Ge (acceptor, for In) | measured | defect level above the valence band 11.8 meV
CuInSe2 (film, acceptor, slightly Cu-rich film, for In vacancy) | measured | defect level above the valence band 40 meV
SiC (4H, shallow acceptor, for Al) | measured | defect level above the valence band 200 meV
GaP (acceptor, for C) | measured | defect level above the valence band 54 meV
C (Fd-3m, diamond, acceptor, substitutional, hole activation energy at low doping, for B) | measured | defect level above the valence band 370 meV
CdS (acceptor, for Ag) | measured | defect level above the valence band 260 meV
GaP (acceptor, for Cd) | measured | defect level above the valence band 102.6 meV
SiC (R3m, 15R, acceptor, cubic-like site, for Ga) | measured | defect level above the valence band 320 meV
ZnSe (acceptor, approximate value, for As) | measured | defect level above the valence band 110 meV
C (diamond, acceptor, substitutional site, for B) | measured | defect level above the valence band 370 meV
CdS (acceptor, for Na) | measured | defect level above the valence band 169 meV
GaP (for Ni) | measured | defect level above the valence band 500 meV
GaP (acceptor, for Zn) | measured | defect level above the valence band 69.7 meV
Ge (acceptor, ionization energy, for Al) | measured | defect level above the valence band 10.8 meV
GaN (film, acceptor activation energy, uniformly doped, for Mg) | measured | defect level above the valence band 200 meV
C (Fd-3m, diamond, acceptor, for B) | measured | defect level above the valence band 368 meV